## Cs2Au2Cd2S4 (orthorhombic)
Measured results
unit cell: a = 6.583 Å, b = 14.055 Å, c = 6.037 Å

## Tb (P63/mmc, hcp, 293 K)
Measured results
unit cell: a = 3.607 Å, c = 5.7 Å

## TiSe (P63/mmc, NiAs type)
Measured results
unit cell: a = 3.575 Å

## CeHg3 (P63/mmc, Ni3Sn type)
Measured results
unit cell: a = 6.755 Å

## Al2SiO5 (kyanite)
Measured results
unit cell: a = 7.09 Å, c = 5.56 Å

## CrSi
Measured results
unit cell: a = 4.629 Å

## Bi3SmTi3O12 (powder)
Measured results
unit cell: a = 5.391 Å, b = 5.394 Å, c = 32.777 Å

## Mg2GeO4 (Fd-3m, spinel)
Measured results
unit cell: a = 8.23 Å

## Cu2Se (film, low-temperature modification, hexagonal cell, epitaxial on NaCl)
Measured results
unit cell: a = 7.07 Å, c = 6.68 Å

## Mg0.9445Ni0.0555O (Fm-3m, powder, rock salt (MgO type), high-surface-area powder, outgassed at 800 C, 293 K)
Measured results
unit cell: a = 4.209 Å

## Cu2HgGeS4 (tetragonal, low-temperature modification)
Measured results
unit cell: c = 10.542 Å

## MnO2 (β, pyrolusite)
Measured results
unit cell: c = 2.871 Å

## Fe1.84Mg0.08Mn0.08SiO4 (olivine)
Measured results
unit cell: a = 4.816 Å, b = 10.469 Å, c = 6.099 Å

## Ti (P63/mmc, α (hcp))
Measured results
unit cell: a = 2.95 Å, c = 4.681 Å

## USi3 (cubic)
Measured results
unit cell: a = 4.03 Å

## RbMnBr3 (P63/mmc, CsNiCl3 type)
Measured results
unit cell: a = 7.462 Å, c = 6.543 Å

## Na2ThF6 (Fm-3m, α)
Measured results
unit cell: a = 5.687 Å

## SiO2 (P43212, keatite)
Measured results
unit cell: a = 7.46 Å, c = 8.61 Å

## ErRu2Ge2 (I4/mmm, CeAl2Ga2 type)
Measured results
unit cell: a = 4.211 Å, c = 9.801 Å

## Sr2MnMoO6 (monoclinic double perovskite)
Measured results
unit cell: a = 5.667 Å, b = 5.654 Å, c = 7.997 Å

## Zr5Ga3 (P63/mcm, D8_8)
Measured results
unit cell: a = 8.075 Å, c = 5.738 Å

## Sr5(OH)(PO4)3 (P63/m, H5_7 type)
Measured results
unit cell: a = 9.76 Å, c = 7.21 Å

## Zr2Pd (I4/mmm, MoSi2 type)
Measured results
unit cell: a = 3.306 Å, c = 10.894 Å

## Yb3O(OH)5Cl2 (Y3O(OH)5Cl2 type)
Measured results
unit cell: c = 8.241 Å

## Na0.9Mo6O17
Measured results
unit cell: a = 12.983 Å, b = 5.518 Å, c = 9.591 Å

## LiMn0.5Ti0.5O2 (LiFeO2 structure)
Measured results
unit cell: a = 4.216 Å

## Ru2Si3 (orthorhombic)
Measured results
unit cell: a = 11.057 Å, b = 8.934 Å, c = 5.533 Å

## MgZn2 (hP12)
Measured results
unit cell: a = 5.18 Å

## Nb0.4Mo0.6S2 (P63/mmc, 2H, poorly crystallized, approximate)
Measured results
unit cell: a = 3.25 Å, c = 12.01 Å

## KAlSi3O8 (triclinic K-feldspar, diagenetic, natural)
Measured results
unit cell: c = 7.212 Å

## SmCoO3 (Pm-3m, cubic perovskite)
Measured results
unit cell: a = 3.75 Å

## (YS)1.23NbS2 (misfit layer, YS layer subcell, misfit direction)
Measured results
unit cell: a = 5.393 Å